Laboratory data

Experiments find that KAlSi2O6 (at 589 nm, leucite (tetragonal)) has a refractive index of 1.51.

Experiment gives (NH4)2SO4 (at 589 nm, orthorhombic) a refractive index of 1.53.